Experimental results

[experimental] MoSi2 (ceramic, dense, fine-grained, typical value, 773 K): thermal conductivity = 33 W/(m K)
[experimental] Ne (solid, 10 K): thermal conductivity = 0.8 W/(m K)
[experimental] Cu2ZnSnS4 (300 K): thermal conductivity = 4.72 W/(m K)
[experimental] SiO2 (amorphous, fused silica, 296 K): thermal conductivity = 1.6 W/(m K)
[experimental] Bi (298 K): thermal conductivity = 7.53 W/(m K)
[experimental] Cr (500 K): thermal conductivity = 86 W/(m K)
[experimental] Eu (from smoothed fit to data, 298 K): thermal conductivity = 13.973 W/(m K)
[experimental] V2AlC (298 K): thermal conductivity = 48 W/(m K)
[experimental] Hf (polycrystal, 173.2 K): thermal conductivity = 25 W/(m K)
[experimental] Cu0.581Ni0.419 (173 K): thermal conductivity = 19 W/(m K)
[experimental] Kr (solid, 66 K): thermal conductivity = 0.5 W/(m K)
[experimental] Cr4B (zero porosity, 293 K): thermal conductivity = 11 W/(m K)
[experimental] Ag: thermal conductivity = 459.4 W/(m K)
[experimental] In: thermal conductivity = 86 W/(m K)
[experimental] AlN (P63mc, wurtzite, 500 K): thermal conductivity = 150 W/(m K)
[experimental] La3Ga5SiO14 (Nd-doped laser crystal, along c): thermal conductivity = 1.7 W/(m K)